Laboratory data

Bi3Fe | measured | superconducting temperature 1 K
CaF(Fe0.9Co0.1)As (1111) | measured | superconducting temperature 22 K
HgBa2Ca4Cu5O12 (Hg-1245, onset, annealed in nitrogen at 300 C, underdoped) | measured | superconducting temperature 85 K
Tl2Ba2CuO6 (Tl-2201, self-flux grown, nominal oxygen content) | measured | superconducting temperature 90 K
UBe13 (polycrystal) | measured | superconducting temperature 0.92 K
Mo0.118Re0.118Ru0.47Rh0.118Ti0.176 (P63/mmc, hcp) | measured | superconducting temperature 2.5 K
PbTl0.04 | measured | superconducting temperature 7.1 K
Nb (film, film before ion damage, residual resistivity about 17 uohm cm) | measured | superconducting temperature 8 K
TaH0.04 (body-centred cubic) | measured | superconducting temperature 3.6 K
CuRh2S4 (Fd-3m, spinel, approximate) | measured | superconducting temperature 5 K
La1.86Sr0.14CuO4 (as-grown, oxygen content 4-y not determined) | measured | superconducting temperature 38 K
HgBa2Ca5Cu6O15 (Hg-1256, highest reported, optimized doping, nominal oxygen content) | measured | superconducting temperature 107 K